Laboratory data

V (bcc) by measurement -> melting point 2183 K
CoCl2 (in HCl gas) by measurement -> melting point 997 K
TiBr4 (I (cubic)) by measurement -> melting point 312.3 K
ZnGeP2 (I-42d, chalcopyrite) by measurement -> melting point 1295 K
Te by measurement -> melting point 722.7 K
Li2SO4 (β) by measurement -> melting point 1132 K
SbCl3 by measurement -> melting point 346.55 K
Al2Au (fcc) by measurement -> melting point 1334 K
YCl3 (C2/m, AlCl3 type) by measurement -> melting point 994 K
CaMgSi2O6 (diopside) by measurement -> melting point 1670 K
CsBr (cubic) by measurement -> melting point 908 K
SbF3 by measurement -> melting point 564 K
BaBr2 by measurement -> melting point 1130 K
PCl3 by measurement -> melting point 183 K
DyCrO3 (Pnma, orthorhombic) by measurement -> melting point 2610 K
MgO (periclase) by measurement -> melting point 3173 K